{"formula": "Pu31Rh20 (I4/mcm, directly measured, not X-ray density)", "source": "experimental", "density [g/cm³]": 13.79}
{"formula": "U (Cmcm, polycrystal, α)", "source": "experimental", "density [g/cm³]": 18.94}